Measured properties

composition	thermal conductivity (measured) [W/(cm K)]
LiF (lattice part, isotopically pure 7Li, 77 K)	1.5
PbS (approximate value, 100 K)	0.07